Reported measurements

- ThGe1.5: melting point (experimental) 1700 °C
- NbI4 (orthorhombic): melting point (experimental) 503 °C